Values from experiment

Na2CO3(H2O)10 (natron, incongruent) was studied experimentally, and its melting point equals 32 °C.
As measured, UN is found to have a melting point of 2905 °C.
As measured, Bi2O3 (δ) is found to have a melting point of 824 °C.
As measured, Lu3Al5O12 (Ce-doped) is found to have a melting point of 2043 °C.
As measured, LuAlO3 (Ce-doped scintillator) is found to have a melting point of 1960 °C.
As measured, GaI2 (congruent) is found to have a melting point of 211 °C.
As measured, Ta (cubic) is found to have a melting point of 2996 °C.
As measured, Mg2Ni (incongruent) is found to have a melting point of 762 °C.